Researchers measured SrSn3 (R-3m, Mg3In type) and found that its unit cell is a = 6.94 Å, c = 33.01 Å.